In the laboratory, Rh (Fm-3m, fcc) shows a linear thermal expansion coefficient of 9 10⁻⁶/K.
In the laboratory, BeO (ceramic, 99.5% BeO commercial dense ceramic) shows a linear thermal expansion coefficient of 6 10⁻⁶/K.
In the laboratory, Zn (293 to 473 K) shows a linear thermal expansion coefficient of 33 10⁻⁶/K.
According to lab measurements, RbI (293 K) has a linear thermal expansion coefficient of 39 10⁻⁶/K.